{"formula": "Ca3Fe2(SiO4)3 (Ia-3d, andradite garnet)", "source": "experimental", "density [g/cm³]": 3.84}
{"formula": "Hg (R-3m, rhombohedral A10, 234 K)", "source": "experimental", "density [g/cm³]": 14.193}